formula, source, core-level binding energy [eV]
"KF (2p3/2, for K)", lab-measured, 293
"La (4d5/2, for La)", lab-measured, 103
"PdO (Pd 3d5/2, for Pd)", lab-measured, 336.6
"SnO2 (film, 1s, nanocrystalline sol-gel film, for O)", lab-measured, 531.06